Experimental results

As measured, (ZrO2)0.9548(Y2O3)0.0452 (1273 K) is found to have a linear thermal expansion coefficient of 11 10⁻⁶/K.

As measured, SiO2 (quartz, in the basal plane, 298 K) is found to have a linear thermal expansion coefficient of 13.6 10⁻⁶/K.

Mg3Al2Si3O12 (Ia-3d, garnet, synthetic, 298 to 973 K) was studied experimentally, and its linear thermal expansion coefficient equals 10.4 10⁻⁶/K.

As measured, Zn (along c, 293 to 373 K) is found to have a linear thermal expansion coefficient of 64 10⁻⁶/K.

As measured, Al (293 to 573 K) is found to have a linear thermal expansion coefficient of 25.42 10⁻⁶/K.

CsI (Pm-3m, CsCl type, undoped) was studied experimentally, and its linear thermal expansion coefficient equals 49 10⁻⁶/K.

As measured, HfSi2 (ZrSi2 type, almost constant over the range, along b, 300 to 1500 K) is found to have a linear thermal expansion coefficient of 8 10⁻⁶/K.

TiO2 (rutile, along c, 293 K) was studied experimentally, and its linear thermal expansion coefficient equals 9.1 10⁻⁶/K.

As measured, SiC (ceramic) is found to have a linear thermal expansion coefficient of 4 10⁻⁶/K.

As measured, SiO2 (crystalline SiO2, along c, 673 K) is found to have a linear thermal expansion coefficient of 15.4 10⁻⁶/K.

Ti (polycrystal, isostatically pressed and sintered powder, 95-98% dense, 573 K) was studied experimentally, and its linear thermal expansion coefficient equals 9.41 10⁻⁶/K.

As measured, Ga0.5In1.5Se3 (along c, 793 to 1003 K) is found to have a linear thermal expansion coefficient of 32 10⁻⁶/K.

As measured, Mg2Al4Si5O18 (along a, 298 to 1073 K) is found to have a linear thermal expansion coefficient of 2.9 10⁻⁶/K.

MgO (along a) was studied experimentally, and its linear thermal expansion coefficient equals 10.5 10⁻⁶/K.

VC0.72 (cubic, 298 to 1273 K) was studied experimentally, and its linear thermal expansion coefficient equals 7.45 10⁻⁶/K.

TiC (nominal average value) was studied experimentally, and its linear thermal expansion coefficient equals 7.2 10⁻⁶/K.